TlF (Pma2, orthorhombic, 298 K) by measurement -> formation enthalpy -324.7 kJ/mol
CuH (polymeric solid, 298 K) by measurement -> formation enthalpy 21 kJ/mol
TiO2 (298 K) by measurement -> formation enthalpy -940 kJ/mol
TeCl4 (298 K) by measurement -> formation enthalpy -324 kJ/mol